| compound | density [g/cm³], experimental |
|---|---|
| PdO (tetragonal, 298 K) | 8.3 |
| CaTiSiO5 (P21/c, titanite, P21/a, calculated from X-ray cell) | 3.52 |
| TiCl4 (P21/c, monoclinic) | 2.11 |
| Pt (Fm-3m, fcc, 298 K) | 21.47 |